According to lab measurements, U (α, 298 K) has a density of 19.04 g/cm³. According to lab measurements, AgTe (empressite, given as specific gravity) has a density of 7.5 g/cm³. According to lab measurements, Sm2O3 has a density of 7.11 g/cm³. In the laboratory, Rb4GeP4Se12 (orthorhombic, X-ray density) shows a density of 3.893 g/cm³. According to lab measurements, Sn (gray) has a density of 5.76 g/cm³. In the laboratory, Fe2TiO5 (pseudobrookite) shows a density of 4.36 g/cm³. According to lab measurements, Zn2SiO4 (R-3, willemite, synthetic) has a density of 4.25 g/cm³. In the laboratory, DyFe10Mo2 (I4/mmm, ThMn12 type, theoretical density from lattice constants) shows a density of 8.6822 g/cm³.